Values from experiment

formula, source, saturation magnetisation [T]
"Eu0.69Tb0.01Y2.3Ga1.15Fe3.85O12 (film, garnet, 4.55 um thick film)", experimental, 0.0164
Ba3Co1.92Fe24.08O41 (293 K), experimental, 0.352
Mn1.02Fe1.98O4 (88 K), experimental, 0.669
"Eu1Er2Ga0.7Fe4.3O12 (Ia-3d, film, garnet, LPE epitaxial film on {111} Gd3Ga5O12)", experimental, 0.0119
Y3Al0.5Fe4.5O12 (garnet), experimental, 0.1005
"Gd2.6Ce0.4Fe5O12 (Ia-3d, garnet)", experimental, 0.03
Fe, experimental, 2.12
NiFe2O4 (293 K), experimental, 0.299
"Yb3Fe5O12 (Ia-3d, garnet, 298 K)", experimental, 0.1555
"MnAs (low temperature, T to 0 K)", experimental, 1.09
Ni0.6Zn0.4Mn0.2Fe1.8O4 (saturation 4piMs of ferrite sample), experimental, 0.384
Li0.5Fe2.5O4, experimental, 0.37
Fe0.513Co0.487, experimental, 2.46
Ni (fcc), experimental, 0.63
"Fe4N (film, 25 nm bottom layer of tunnel junction, 280 K)", experimental, 2.011
"Co81Cr19 (P63/mmc, film, hcp, 50 nm thick film, 298 K)", experimental, 0.609
Ba2Mg2Fe12O22 (Y-type hexagonal ferrite), experimental, 0.151
Fe0.522Ni0.478, experimental, 1.55
"Ni0.799Fe0.170Mo0.031 (79Ni-16Fe-5Mo by weight, 298 K)", experimental, 0.792
GdCo2 (293 K), experimental, 0.65
Ni50.6Mn28.0Ga21.5 (martensite), experimental, 0.594
"Ni (Fm-3m, fcc, approximate value)", experimental, 0.6
Ni, experimental, 0.64
"Fe (film, nanocrystalline, sputtered)", experimental, 2.1
Tm2.15Sm0.85Fe5O12 (film), experimental, 0.1378
"Y3Fe5O12 (garnet, 295 K)", experimental, 0.177